Values from experiment

Q: What Curie-Weiss temperature has been measured for GdSi2 (approximate, fit 50-300 K)?
A: -28 K.

Task: give the experimental result for Gd(Rh0.85Ru0.15)4B4 (I41/acd, LuRu4B4 type).
Answer: Curie-Weiss temperature -5.6 K